## ZnTe (direct)
Experimental results
band gap: 2.39 eV

## ZnSe (film, MOCVD grown)
Experimental results
band gap: 2.67 eV

## Zn0.53Cd0.47Se
Experimental results
band gap: 2.08 eV

## CdTe (ZnS type, 298 K)
Experimental results
band gap: 1.51 eV

## SiC (F-43m, 3C)
Experimental results
band gap: 2.23 eV

## C (diamond, approximate, 300 K)
Experimental results
band gap: 5.4 eV

## Y4GaSbS9 (orthorhombic)
Experimental results
band gap: 2.06 eV

## HgS (trigonal, approximate value)
Experimental results
band gap: 2.0 eV

## ZnSnAs2 (F-43m, sphalerite, high-temperature form, approximate, 298 K)
Experimental results
band gap: 0.7 eV

## Ag2.7Sr6Sn4.3S16 (cubic)
Experimental results
band gap: 1.38 eV

## Si (crystalline silicon, 298 K)
Experimental results
band gap: 1.12 eV

## TiO2 (rutile)
Experimental results
band gap: 3.03 eV

## InSb (F-43m, zincblende, 0 K)
Experimental results
band gap: 0.24 eV

## MgBi2O6 (P42/mnm, trirutile)
Experimental results
band gap: 1.61 eV

## GaAs (F-43m, sphalerite, conduction minimum at Gamma)
Experimental results
band gap: 1.43 eV

## GaSb (low temperature implied)
Experimental results
band gap: 0.81 eV